composition, source, Curie temperature [K]
Fe3Ge (cubic), experimental, 740
Na5Fe2CoF14 (powder), experimental, 94
"La0.6Sr0.4Fe0.1Mn0.9O3 (R-3c, polycrystal, rhombohedral perovskite)", experimental, 268
TlFeF3 (approximate), experimental, 77
"MnBi (high-temperature phase quenched from above 633 K, approximate)", experimental, 470
GdNiIn (listed as T_C or temperature of peak magnetocaloric effect), experimental, 94
Ho0.2Tb0.8, experimental, 171
"La0.7Sr0.3MnO3 (approximate, x about 0.3)", experimental, 380
ErRh1.1Sn3.6, experimental, 0.46
EuO, experimental, 69
"Ni74Al16Fe10 (Fm-3m, powder, disordered fcc (γ), disordered by ball milling)", experimental, 415
"Li0.5Fe2.5O4 (P4332, ferrimagnetic)", experimental, 923
"SmMnSi2 (Cmcm, TbFeSi2 type)", experimental, 464
"La0.667Sr0.333MnO3 (perovskite, approximate)", experimental, 350
"CoS1.83Se0.17 (bulk, low-temperature peak)", experimental, 62
La0.67Ca0.33MnO3 (approximate), experimental, 267
"MnBi (P63/mmc, NiAs type, first-order transition)", experimental, 628
"MnFe0.87Ni0.08P0.51Si0.45B0.04 (P-62m, polycrystal, Fe2P type, first-order transition, in 1 T field)", experimental, 298
HgCr1.9In0.1Se4, experimental, 96
"Pr0.7Ca0.25Sr0.05MnO3 (ceramic, perovskite)", experimental, 85
Co0.3Ni0.7, experimental, 953
Ba2Zn2Fe12O22 (approximate), experimental, 400
"Tb (helical antiferromagnet to ferromagnet, on cooling)", experimental, 220
"Y1.47Gd1.5Dy0.03Fe5O12 (polycrystal, garnet)", experimental, 560
"Fe2.1Mn0.9Al (Fm-3m, polycrystal, L2_1, nominal composition)", experimental, 380
Ni47Mn32Ga21 (polycrystal), experimental, 365
Ni (mean of heating and cooling values), experimental, 632
Gd6Mn23, experimental, 469
"HoMn2 (P63/mmc, C14)", experimental, 26
"CrS1.178 (ferrimagnetic, quenched sample)", experimental, 305
CoFe0.6Ga1.4O4 (spinel), experimental, 315
UCoGe, experimental, 3